Reported measurements

Cu1.84S (digenite) | measured | density 5.7 g/cm³
Ca3Cr2Si3O12 (uvarovite, specific gravity of natural mineral) | measured | density 3.8 g/cm³
P2S5 (triclinic) | measured | density 2.1 g/cm³
Mn (Im-3m, δ, bcc, 1407 K) | measured | density 6.2 g/cm³